| compound | linear thermal expansion coefficient [10⁻⁶/K], measured |
|---|---|
| Ti (P63/mmc, α (hcp), commercially pure, 293 to 373 K) | 7.6 |
| NbC0.99 | 6.6 |
| Al2O3 (ceramic, 300 K) | 6.6 |
| V (mean up to 100 C) | 7.7 |
| SiO2 (amorphous, vitreous, mean up to the stated temperature) | 0.55 |
| BaTh(VO4)2 (monoclinic, along c, 1173 K) | 23.1 |
| TiNi (near-equiatomic shape memory alloy) | 10 |
| TiB2 (hexagonal, 298 to 1273 K) | 7.4 |
| MgO (293 to 1273 K) | 13.8 |
| InSb (300 K) | 5.15 |
| Mg (hexagonal, in the basal plane, 293 to 373 K) | 25.6 |
| Ga0.5In1.5Se3 (along a, 793 to 1003 K) | 5.3 |
| Ba (bcc, 273 to 373 K) | 18 |
| Ag (673 K) | 19.12 |
| Bi1.8Sm0.2Ru2O7 (powder, pyrochlore, 300 to 1100 K) | 12 |
| C (graphite, HOPG, in the basal plane) | -1 |